Reported measurements

KSnF3 (average of three bonds, for Sn-F) | measured | bond length 2.11 Å
Bi3Mn4O12(NO3) (P3, powder, Mn(1)-O(1), for Mn-O) | measured | bond length 1.82 Å
NH4LiSO4 (Pna21, II, shortest of four, uncorrected for thermal motion, for S-O, 298 K) | measured | bond length 1.45 Å
(NbSe4)10I3 (P4/mcc, tetragonal, shortest of three Nb-Nb distances along chain, for Nb-Nb) | measured | bond length 3.15 Å
(NH4)2CuCl4 (shortest equatorial bonds of elongated CuCl6 octahedron, for Cu-Cl) | measured | bond length 2.3 Å
Sn2F6 (Fm-3m, powder, γ, ordered ReO3 type, Sn(IV) site, for Sn-F, 497 K) | measured | bond length 1.86 Å
NiTe2 (P-3m1, powder, CdI2 type, natural melonite sample, for Ni-Te) | measured | bond length 2.59 Å
Sm0.75Y0.25S (Fm-3m, rock salt, for Sm-S, 300 K) | measured | bond length 2.82 Å